When Y2O3 (ceramic, 92 K) is measured, the thermal conductivity is 52 W/(m K). When LaFe11.44Si1.56H1.0 (bulk, not porous, 300 K) is measured, the thermal conductivity is 9.1 W/(m K). When BiSbTe3 (film, across film plane, 50 nm thick film, 298 K) is measured, the thermal conductivity is 0.36 W/(m K). Researchers measured AlN (298 K) and found that its thermal conductivity is 210 W/(m K). When ZrC (561 K) is measured, the thermal conductivity is 25.5 W/(m K). When Zr (473 K) is measured, the thermal conductivity is 20.35 W/(m K). Researchers measured SnSe0.97Te0.03 (total, p-type, Na-doped, approximate, 793 K) and found that its thermal conductivity is 0.6 W/(m K). When SiO2 (amorphous, 287 K) is measured, the thermal conductivity is 1.19 W/(m K). Researchers measured Ti (unalloyed, commercial, 273 to 373 K) and found that its thermal conductivity is 16.7 W/(m K). When Cr (800 K) is measured, the thermal conductivity is 71.3 W/(m K). When SiO2 (amorphous, vitreous silica, approximate, 298 to 573 K) is measured, the thermal conductivity is 1.5 W/(m K). Researchers measured Zn (293 K) and found that its thermal conductivity is 113 W/(m K).